Values from experiment

[experimental] Sr0.85Yb4.15Al2Sb6 (orthorhombic): unit cell = a = 7.331 Å, b = 23.118 Å, c = 4.45 Å
[experimental] Yb (Im-3m, bcc, high-temperature phase, above 798 C): unit cell = a = 4.44 Å
[experimental] Cs8Sn44 (clathrate type I, 298 K): unit cell = a = 12.106 Å
[experimental] AgF2: unit cell = a = 5.568 Å, b = 5.831 Å, c = 5.101 Å
[experimental] InSbO4 (monoclinic): unit cell = a = 4.7 Å, b = 4.78 Å, c = 3.22 Å
[experimental] CaNd0.5Ta0.5O3 (monoclinic perovskite): unit cell = a = 4.05 Å, b = 4.05 Å, c = 4.05 Å
[experimental] KSmS2 (R-3m, α-NaFeO2 type): unit cell = a = 4.107 Å, c = 21.76 Å
[experimental] RuSbTe (arsenopyrite type, 298 K): unit cell = a = 6.603 Å, b = 6.538 Å, c = 6.687 Å
[experimental] Fe (γ, fcc): unit cell = a = 3.65 Å
[experimental] KGaSnS4 (triclinic, 153 K): unit cell = a = 7.152 Å, b = 7.847 Å, c = 15.163 Å
[experimental] Cu2ZnSiS4 (orthorhombic): unit cell = a = 7.437 Å
[experimental] Hg0.7Pb0.3Ba2Ca2Cu3O8 (tetragonal): unit cell = a = 3.843 Å, c = 15.824 Å
[experimental] NbB (orthorhombic): unit cell = a = 3.298 Å, b = 8.72 Å, c = 3.166 Å
[experimental] NaLaS2 (Fm-3m, NaCl type): unit cell = a = 5.881 Å
[experimental] Al13Co4 (orthorhombic tau^3-Al13Co4): unit cell = a = 61 Å, b = 8.1 Å, c = 52 Å
[experimental] La0.6Sr0.4FeO2.936 (powder, rhombohedral, air-quenched from 1000 C, hexagonal axes, 298 K): unit cell = a = 5.534 Å, c = 13.49 Å
[experimental] Te (tellurium): unit cell = a = 4.447 Å, c = 5.915 Å
[experimental] CuAl2 (θ′ (tetragonal), semi-coherent precipitate in Al matrix): unit cell = a = 4.04 Å, c = 5.8 Å
[experimental] Li2B4O7 (tetragonal): unit cell = a = 9.47 Å, c = 10.26 Å
[experimental] Pb8Y6F32O (R-3): unit cell = a = 10.817 Å, c = 19.942 Å
[experimental] SnO (P4/nmm, black, litharge type): unit cell = a = 3.803 Å, c = 4.838 Å
[experimental] Pr2Fe17 (R-3m, rhombohedral): unit cell = a = 8.585 Å, c = 12.464 Å
[experimental] PdTe2 (CdI2 type): unit cell = a = 4.036 Å, c = 5.128 Å
[experimental] V2O5 (film): unit cell = a = 11.449 Å
[experimental] Tb2O2SO4 (powder, orthorhombic): unit cell = a = 4.166 Å
[experimental] In2Bi (hexagonal): unit cell = a = 5.496 Å, c = 6.579 Å
[experimental] SmLa2S4 (I-43d, Th3P4 type): unit cell = a = 8.747 Å
[experimental] V2O5 (orthorhombic, 298 K): unit cell = a = 11.519 Å, b = 4.373 Å, c = 3.564 Å
[experimental] CuGdS2 (monoclinic, unique axis c): unit cell = a = 6.36 Å, b = 6.75 Å, c = 7.05 Å
[experimental] NiGa2O4 (Fd-3m, spinel): unit cell = a = 8.247 Å
[experimental] CdS (F-43m, zincblende, 298 K): unit cell = a = 5.825 Å
[experimental] PbTiO3 (film, epitaxial on Pt/MgO(100), tensile misfit strain, 2.2-398 nm thick, 298 K): unit cell = a = 3.9 Å